| composition | cohesive energy [kcal/mol], lab-measured |
|---|---|
| Sr (heat of atomisation) | 39.1 |
| Sr (α, heat of sublimation at 25 C, 298 K) | 39.2 |
| S (standard enthalpy of formation of gaseous atoms) | 66.6 |
| Y (heat of vaporization at 0 K, 0 K) | 101.3 |
| Cd (heat of sublimation at 25 C, 298 K) | 26.8 |
| Ni (sublimation enthalpy at 298 K, 298 K) | 101.8 |
| BaCl2 (experimental atomization energy per formula unit) | 305.5 |
| Cu (sublimation enthalpy at room temperature, 298 K) | 76.5 |
| Sb (enthalpy of atomisation at 298 K, 298.15 K) | 62.7 |
| Cu (sublimation enthalpy to monatomic gas at 298 K, 298 K) | 81.1 |
| Fe (standard enthalpy of formation of gaseous atoms) | 99.5 |
| Mo (298 K) | 157.6 |
| Xe (solid, at 298.15 K or the melting point, whichever is lower) | 3.57 |
| Li (heat of sublimation at room temperature, 298 K) | 39 |
| B (heat of sublimation) | 132 |
| P (heat of formation of gaseous atoms) | 79 |
| GaN (P63mc, wurtzite) | 203 |
| Re (heat of formation of gaseous atoms) | 186 |
| Th (heat of sublimation) | 137.7 |
| Mg3N2 (enthalpy of atomisation at 298.15 K, 298.15 K) | 442.96 |
| S (standard enthalpy of atomization, not 0 K, 298 K) | 66.6 |
| Si (Fd-3m, diamond, heat of atomization at 25 C, 298 K) | 105 |
| Li (enthalpy of atomization at 300 K, 300 K) | 38 |
| Cs (Im-3m, bcc, latent heat of sublimation) | 18.8 |
| Te (enthalpy of atomization at 300 K, 300 K) | 46 |
| Sr (at 298.15 K or the melting point, not 0 K) | 39.1 |
| RbF | 171.5 |
| Na (heat of sublimation corrected to 0 K) | 26.2 |
| S (sublimation enthalpy to monatomic gas, 298.15 K) | 66.2 |
| Lu (enthalpy of sublimation at 298 K, 298 K) | 102.2 |
| Sm (sublimation enthalpy at 298 K, 298 K) | 49.6 |
| Al (face-centered cubic, heat of sublimation) | 78 |